Table 9. Bandgap of some solids
Material	E_g (eV)
YbTe	1.8
YbAgCu4	0